compound, source, density [g/cm³]
"Mg2SiO4 (Imma, β (wadsleyite), 298 K)", experimental, 3.47
V2N (specific gravity), experimental, 5.99